As measured, Pb0.925Bi0.05(Zr0.93Ti0.07)O3 (ceramic) is found to have a ferroelectric Curie temperature of 204 °C. As measured, Gd2(MoO4)3 (β) is found to have a ferroelectric Curie temperature of 159 °C. As measured, Ba0.25Pb0.25Sr0.5TiO3 (film, perovskite, PLD film on Pt/Si, diffuse relaxor-like transition) is found to have a ferroelectric Curie temperature of 7 °C. As measured, LiTaO3 (R3c, LiNbO3 type) is found to have a ferroelectric Curie temperature of 610 °C.